BaRu4Sb12 is a metal, with no band gap.

Eg(antimony trisulfide (Sb2S3)) = 1.7 eV.